{"formula": "GaAs (2e+17 carriers per cm³, n-type, oxide removed in sealed N2, with Ni)", "source": "measured", "Schottky barrier for electrons [eV]": 0.57}
{"formula": "Si ((111) face, n-type, vacuum-cleaved surface, with Ni)", "source": "measured", "Schottky barrier for electrons [eV]": 0.7}
{"formula": "Ge (vacuum cleaved, with Al, 300 K)", "source": "measured", "Schottky barrier for electrons [eV]": 0.48}
{"formula": "SiO2 (amorphous, film, thermally grown oxide, with Al)", "source": "measured", "Schottky barrier for electrons [eV]": 3.2}
{"formula": "Si ((111) face, n-type Si, epitaxial hexagonal silicide, with YSi2)", "source": "measured", "Schottky barrier for electrons [eV]": 0.36}
{"formula": "GaAs ((100) face, n-type, clean surface, with Ba)", "source": "measured", "Schottky barrier for electrons [eV]": 1.1}
{"formula": "GaAs ((100) face, 1e+16 carriers per cm³, n-type, non-abrupt interface, with W)", "source": "measured", "Schottky barrier for electrons [eV]": 0.9}
{"formula": "ZnO (film, apparent barrier, ideality factor 2.9, inhomogeneous contact, ZnO on p-type Si, with Au, 298 K)", "source": "measured", "Schottky barrier for electrons [eV]": 0.6}
{"formula": "Si (n-type, highest reported value, with CoSi2)", "source": "measured", "Schottky barrier for electrons [eV]": 0.64}
{"formula": "Si (with PtSi)", "source": "measured", "Schottky barrier for electrons [eV]": 0.88}
{"formula": "SiC (P63mc, 4H, W2C formed by annealing W above 1000 C, with W2C)", "source": "measured", "Schottky barrier for electrons [eV]": 0.94}
{"formula": "GaAs (n-type, with Ni)", "source": "measured", "Schottky barrier for electrons [eV]": 0.77}